Reported measurements

Experiments find that ZnO (film, direct, PLD film annealed at 373 K, Tauc plot, 298 K) has an optical gap of 3.78 eV. Experiments find that Zn0.99Co0.01O (P63mc, film, wurtzite, sol-gel dip-coated, 1 at.% Co, annealed at 450 C, optical absorption) has an optical gap of 3.2 eV.